Q: What band gap has been measured for Dy2O3?
A: 5.0 eV.

Q: What band gap has been measured for LaOCuS (P4/nmm, ZrCuSiAs type, direct)?
A: 3.1 eV.

Task: give the experimental result for Te (thermal gap, extrapolated to 0 K, 0 K).
Answer: band gap 0.33 eV

Task: give the experimental result for CuGaS2 (I-42d, chalcopyrite, at Gamma, 298 K).
Answer: band gap 2.5 eV

Task: give the experimental result for SiC (P63mc, 6H, indirect, below 5 K).
Answer: band gap 3.03 eV

Q: What band gap has been measured for CuWO4 (indirect, approximate)?
A: 2.1 eV.

Q: What band gap has been measured for Sb2Te3 (R-3m)?
A: 0.19 eV.

Q: What band gap has been measured for NaPb18BiTe20 (cubic)?
A: 0.25 eV.